Measured properties

[experimental] GaAs (donor, for Te): defect level below the conduction band = 0.0058 eV